{"formula": "Nd5Fe2B6H8.6 (R-3m, 298 K)", "source": "experimental", "unit cell": "a = 5.455 Å, c = 24.97 Å"}
{"formula": "U3Si (I4/mcm, D0c type)", "source": "experimental", "unit cell": "a = 6.029 Å, c = 8.687 Å"}
{"formula": "Gd(OH)2Cl (1s monoclinic)", "source": "experimental", "unit cell": "c = 6.715 Å"}
{"formula": "Ca(H2PO4)2(H2O) (triclinic)", "source": "experimental", "unit cell": "a = 5.626 Å, b = 11.889 Å, c = 6.473 Å"}